{"formula": "Al2O3 (ceramic, 99.7% Al2O3)", "source": "measured", "linear thermal expansion coefficient [10⁻⁶/K]": 5.6}
{"formula": "Al (commercially pure, 293 to 373 K)", "source": "measured", "linear thermal expansion coefficient [10⁻⁶/K]": 24}
{"formula": "BeO (ceramic, mean up to the upper temperature)", "source": "measured", "linear thermal expansion coefficient [10⁻⁶/K]": 10}
{"formula": "SiC (ceramic, α, sintered with B and C additives)", "source": "measured", "linear thermal expansion coefficient [10⁻⁶/K]": 4}
{"formula": "YbB12 (77 to 293 K)", "source": "measured", "linear thermal expansion coefficient [10⁻⁶/K]": 2}
{"formula": "Si (heavily doped n-type)", "source": "measured", "linear thermal expansion coefficient [10⁻⁶/K]": 3}
{"formula": "Re (along c, 225 K)", "source": "measured", "linear thermal expansion coefficient [10⁻⁶/K]": 3.5}
{"formula": "LaAlO3 (rhombohedral perovskite, along [1-10], 300 K)", "source": "measured", "linear thermal expansion coefficient [10⁻⁶/K]": 8.2}